## Mn (I-43m, α)
Experimental results
Vickers hardness: 1000 kgf/mm²

## Al2O3 (ceramic, purity above 99.8 wt%, grain size 3-6 um)
Experimental results
Vickers hardness: 2300 kgf/mm²

## Sn (298 K)
Experimental results
Vickers hardness: 8 kgf/mm²

## Cu2O (cuprite, natural mineral, 100 g load)
Experimental results
Vickers hardness: 199 kgf/mm²

## Ba8Pd3.7Ge42.3 (Pm-3n, clathrate-I)
Experimental results
Vickers hardness: 541 kgf/mm²

## Ni90Zr10 (amorphous, 298 K)
Experimental results
Vickers hardness: 550 kgf/mm²

## Rh (99% purity, 773 K)
Experimental results
Vickers hardness: 91 kgf/mm²

## K3Fe10S14 (I4/mmm, bartonite, average, 15 g load)
Experimental results
Vickers hardness: 104 kgf/mm²